As measured, Se (P3221, trigonal, polymeric chain) is found to have a melting point of 219 °C. As measured, PrGa (incongruent (peritectic decomposition)) is found to have a melting point of 1015 °C.